Experimental results

formula	diffusion prefactor D0 (experimental) [cm²/s]
Si (interstitial Fe+, positive charge state, for Fe, 303 to 673 K)	0.0014
PbS (S excess, variable composition, p-type, for Pb, 773 to 1073 K)	5.5e-07
W (for O)	1.3
Ti (for Mn, 1173 to 1873 K)	0.0061
Ni (dilute concentration, for H)	0.007
Ge (interstitial diffusion, p-type crystals, for Cu, 623 to 1023 K)	0.004
Co0.6Fe0.4 (fcc, interdiffusion, for Co-Fe, 1273 to 1673 K)	0.0088
SiO2 (amorphous, for O, 1473 to 1673 K)	2.6
Cu (for S, 1073 to 1273 K)	23
CdO (for O, 913 to 1093 K)	8000000
U (Im-3m, γ, for Cr)	0.0055
BeO (polycrystal, for Be, 1823 to 1998 K)	1.4